Reported measurements

Researchers measured AlP (F-43m, zincblende, indirect, X valley, recommended value, low-temperature limit of Varshni fit) and found that its band gap is 2.52 eV.

Researchers measured SiC (P63mc, 2H, indirect, exciton energy gap, free-exciton binding energy not added, low temperature, optical absorption and luminescence) and found that its band gap is 3.33 eV.

When InP (300 K) is measured, the band gap is 1.3 eV.

Researchers measured Si (indirect, crystalline) and found that its band gap is 1.1 eV.

Researchers measured AgInTe2 (indirect, absorption, 300 K) and found that its band gap is 0.99 eV.

Researchers measured Al0.5In0.5P (indirect, 300 K) and found that its band gap is 2.35 eV.

Researchers measured PbTe (face-centred cubic) and found that its band gap is 0.29 eV.

When Sr3Ir2O7 (charge gap) is measured, the band gap is 0.18 eV.